| formula | optical gap [eV], measured |
|---|---|
| Cu2O (film, direct allowed transition, nanocrystalline evaporated film, optical absorption edge) | 2.0 |
| SrSnO3 (powder, orthorhombic, from absorption edge wavelength, nanocrystalline powder, UV-visible absorption edge, 298 K) | 3.9 |
| NiO (film, n-type, sputtered with 7.4% O2) | 4.2 |
| MoO3 (approximate) | 3.0 |
| GaAs (from absorption threshold wavelength, 300 K) | 1.4 |
| ZnO (film, direct transition, Tauc plot) | 3.3 |
| In2Se3 (film, γ, spectral transmittance) | 2.1 |
| Zn0.78Co0.22O (film, wurtzite, direct, film on glass deposited at 450 °C, optical transmittance fit) | 3.0 |
| Ba0.4Sr0.6TiO3 (ceramic, UV-vis absorption) | 3.1 |
| Si0.42Ge0.58 (amorphous, film, hydrogenated (a-Si1-xGex:H)) | 1.2 |
| Cu2O (film, passive film, extrapolated mobility gap) | 1.9 |
| CuInSnSe4 (298 K) | 0.7 |